Reported measurements

Experiment gives Bi2Sr2CaCu2O8 (Bi2212) a superconducting temperature of 92 K.
Experiments find that (Mo0.6Ru0.4)90B10 (amorphous) has a superconducting temperature of 7.2 K.
Experiment gives Nb3Sn a superconducting temperature of 17 K.
Experiment gives Tl2Ba2Ca2Cu3O10 (reduced in argon at ~550 C) a superconducting temperature of 110 K.
Experiments find that Co0.03Au0.06Rh0.23Ir0.24Pd0.16Pt0.28Te2 (bulk response; nominal (CoAu)0.2(RhIrPdPt)0.8Te2) has a superconducting temperature of 3.6 K.
Experiments find that La1.924Sr0.076CuO4 (ceramic, approximate value, sintered sample) has a superconducting temperature of 24 K.
Experiments find that Ga (zero-disorder value) has a superconducting temperature of 1.1 K.
Experiment gives YBa2Cu4O8 (polycrystal) a superconducting temperature of 80 K.
Experiments find that Hg (solid, isotopically enriched, mean atomic mass 203.4) has a superconducting temperature of 4.1 K.
Experiment gives TlBa2CaCu2O7 a superconducting temperature of 91 K.
Experiment gives YBa2Cu3O6.6 (approximate, sample with poorer chain oxygen ordering) a superconducting temperature of 53 K.
Experiment gives Y0.9Zr0.1C1.45 (A2C3 structure, cubic) a superconducting temperature of 13 K.
Experiment gives La (lower of two values listed) a superconducting temperature of 4.8 K.
Experiment gives HgBa2Ca2Cu3O8 (tetragonal Hg-1223) a superconducting temperature of 134 K.
Experiment gives MgB2 a superconducting temperature of 37 K.
Experiments find that Ag1.6Mo6.4S8 (Chevrel) has a superconducting temperature of 9.1 K.
Experiments find that Eu0.5K0.5Fe2As2 (I4/mmm, ThCr2Si2 type, x approximately 0.5) has a superconducting temperature of 35 K.
Experiments find that Tl has a superconducting temperature of 2.5 K.
Experiments find that AuV3 has a superconducting temperature of 2.5 K.
Experiment gives Nb3Al (Pm-3n, A15, may be Al-deficient from 3:1) a superconducting temperature of 19 K.
Experiments find that YBa2Cu3O7 (ceramic, oxygen content 7-delta) has a superconducting temperature of 90 K.
Experiments find that (Nb0.9V0.1)3Au (Pm-3n, Cr3Si type) has a superconducting temperature of 6.5 K.
Experiment gives ZrB (half of normal resistance lost) a superconducting temperature of 3 K.
Experiment gives Er1.2Mo6Se8 (Chevrel) a superconducting temperature of 6.2 K.